Researchers measured FeCl3 (298 K) and found that its heat capacity is 96.6 J/(mol K).

Researchers measured Rb (293 K) and found that its heat capacity is 31.5 J/(mol K).

Researchers measured S and found that its heat capacity is 22.5 J/(mol K).

Researchers measured CuSO4(H2O)5 (II) and found that its heat capacity is 280.3 J/(mol K).

Researchers measured HgO and found that its heat capacity is 46.94 J/(mol K).

When UO2Cl2 (298.15 K) is measured, the heat capacity is 107.9 J/(mol K).

When Os (P63/mmc, hcp, at 0 or 20 C, source inconsistent) is measured, the heat capacity is 24.6 J/(mol K).

Researchers measured AgP2 (298.15 K) and found that its heat capacity is 72.6 J/(mol K).

Researchers measured Fe (mean over the temperature range, 296 to 373 K) and found that its heat capacity is 27.15 J/(mol K).

When MnBr2 (298 K) is measured, the heat capacity is 75.31 J/(mol K).

When FeO (298.15 K) is measured, the heat capacity is 49.94 J/(mol K).

Researchers measured SrF2 (polycrystal, cast) and found that its heat capacity is 69.9 J/(mol K).

Researchers measured CaCl2 (293 K) and found that its heat capacity is 76.2 J/(mol K).

Researchers measured KNO2 (298 K) and found that its heat capacity is 107 J/(mol K).

When MnO2 (pyrolusite, 298.15 K) is measured, the heat capacity is 54.02 J/(mol K).

Researchers measured W (mean over 0-100 C, 273 to 373 K) and found that its heat capacity is 25.4 J/(mol K).